Values from experiment

As measured, Ba0.075Sr0.025Yb0.1Co4Sb12 (Im-3, polycrystal, filled skutterudite, 99.4% dense, ball milled and hot pressed, 298 K) is found to have a shear modulus of 59 GPa. MgF2 (P42/mnm) was studied experimentally, and its shear modulus equals 53.9 GPa. As measured, Si (polycrystal, isotropic aggregate average computed from measured single-crystal constants, 300 K) is found to have a shear modulus of 66.6 GPa. As measured, Mg (P63/mmc, hcp) is found to have a shear modulus of 17.4 GPa. As measured, Fe (Im-3m, polycrystal, bcc) is found to have a shear modulus of 81.9 GPa. Zr was studied experimentally, and its shear modulus equals 34.34 GPa. As measured, CaCO3 (R-3c, calcite) is found to have a shear modulus of 29 GPa. SiO2 (amorphous) was studied experimentally, and its shear modulus equals 31.14 GPa. SiO2 (amorphous, fused quartz) was studied experimentally, and its shear modulus equals 31.261 GPa. CaGeO3 (perovskite, isotropic aggregate value) was studied experimentally, and its shear modulus equals 109 GPa. Al2O3 (R-3c, polycrystal, corundum, 298 K) was studied experimentally, and its shear modulus equals 163 GPa. As measured, MgSiO3 (perovskite, 298 K) is found to have a shear modulus of 175 GPa.